Laboratory data

Ge (Fd-3m, diamond) by measurement -> vacancy migration energy 0.8 eV
CaF2 (for F) by measurement -> vacancy migration energy 0.52 eV
W (Im-3m, bcc) by measurement -> vacancy migration energy 1.5 eV
ZnS (Zn vacancy, annealing at about 100 C, for Zn) by measurement -> vacancy migration energy 1.04 eV